{"formula": "ZrTe3", "source": "experimental", "density [kg/m³]": 6970}
{"formula": "Ag (99.9% purity, 293 K)", "source": "experimental", "density [kg/m³]": 10525}